Laboratory data

By experiment, one obtains for GaAs (polycrystal, 298 K) a shear modulus of 47 GPa. By experiment, one obtains for CaO (Fm-3m, polycrystal, lime, 98% dense, 298 K) a shear modulus of 76.1 GPa. Measurements on Al (polycrystal, annealed, commercial purity) yield a shear modulus of 25 GPa. By experiment, one obtains for Mg2SiO4 (isotropic average, 300 K) a shear modulus of 81.6 GPa. By experiment, one obtains for Zn (P63/mmc, hcp) a shear modulus of 37.2 GPa. By experiment, one obtains for Al (typical commercial-purity value) a shear modulus of 26 GPa. Measurements on Ba6Yb2Al4O15 (ceramic, about 95% dense ceramic, 298 K) yield a shear modulus of 50.4 GPa. By experiment, one obtains for BaSO4 (barite, Voigt-Reuss-Hill average, 298 K) a shear modulus of 22.8 GPa. Measurements on W (673 K) yield a shear modulus of 150.8 GPa. By experiment, one obtains for Al2O3 (ceramic, 99.9% purity, about 99% dense) a shear modulus of 158.7 GPa. Measurements on U (polycrystal) yield a shear modulus of 84 GPa. Measurements on H2O (P63/mmc, ice Ih, 250 K) yield a shear modulus of 3.3 GPa. By experiment, one obtains for Au (along [111]) a shear modulus of 17.6 GPa. Measurements on Mg (torsion modulus, rod axis along given direction, along 44.5 deg from c) yield a shear modulus of 18.04 GPa. By experiment, one obtains for Fe2O3 (hematite, isotropic mean value for mineral) a shear modulus of 92.8 GPa. Measurements on Bi (polycrystal, cast block, average over directions) yield a shear modulus of 12.2 GPa. By experiment, one obtains for GeO2 (amorphous, vitreous, 77 K) a shear modulus of 18.9 GPa. Measurements on Pb5Ge3O11 (trigonal, Hill average of single-crystal constants, adiabatic, 298 K) yield a shear modulus of 23.82 GPa. By experiment, one obtains for Ga2O3 (C2/m, β) a shear modulus of 88 GPa. By experiment, one obtains for Au (polycrystal, hard drawn) a shear modulus of 28.5 GPa. By experiment, one obtains for Al2O3 (α, long fibre, about 10 um diameter) a shear modulus of 150 GPa. By experiment, one obtains for Mg (P63/mmc, hcp) a shear modulus of 16.7 GPa. By experiment, one obtains for Cd (cast) a shear modulus of 24.03 GPa. Measurements on BaSnO3 (ceramic, 95% dense, 298 K) yield a shear modulus of 99.9 GPa.